Reported measurements

In the laboratory, Na2H4TeO6 (vs 125I/Cu source, taking TeO2 as +0.91, for Te, 80 K) shows an isomer shift of -0.94 mm/s.